Reported measurements

When CaSO4(H2O)0.5 is measured, the unit cell is a = 12.031 Å, b = 12.695 Å, c = 6.934 Å.